According to lab measurements, Pd3As (incongruent (peritectic)) has a melting point of 820 °C. According to lab measurements, K2HfCl6 (congruent) has a melting point of 802 °C. In the laboratory, (SiCl3)2O shows a melting point of -33 °C. In the laboratory, SeF6 shows a melting point of -35 °C. In the laboratory, H2S2O7 shows a melting point of 36 °C. According to lab measurements, LiAlSiO4 (β eucryptite) has a melting point of 1400 °C. In the laboratory, ScB2 shows a melting point of 2250 °C. According to lab measurements, GeO2 (hexagonal, quartz type) has a melting point of 1120 °C. According to lab measurements, CaSiO3 (α, pseudowollastonite) has a melting point of 1550 °C. In the laboratory, B shows a melting point of 2100 °C. In the laboratory, SrI2 (Pbca, SrI2-I, orthorhombic Pbca, second heating cycle, dehydrated) shows a melting point of 534 °C. According to lab measurements, Ge (historical value from time of discovery) has a melting point of 947 °C. In the laboratory, SF2O2 (triple point) shows a melting point of -136 °C. In the laboratory, Y2Si3O3N4 (tetragonal M-phase, melilite type) shows a melting point of 1820 °C. According to lab measurements, Rb2GeF6 has a melting point of 696 °C. According to lab measurements, ZnS (P63mc, wurtzite) has a melting point of 1760 °C. In the laboratory, YB4 shows a melting point of 2800 °C. In the laboratory, VO (Fm-3m, rock-salt, approximate) shows a melting point of 1790 °C. According to lab measurements, ZrC has a melting point of 3350 °C. In the laboratory, Zn(NO3)2(H2O)6 shows a melting point of 36 °C. In the laboratory, Sn2SbS2I3 (orthorhombic, congruent) shows a melting point of 415 °C. In the laboratory, MgF2 shows a melting point of 1240 °C. According to lab measurements, AlB12 (β) has a melting point of 2210 °C. According to lab measurements, CdSe (hexagonal) has a melting point of 1260 °C.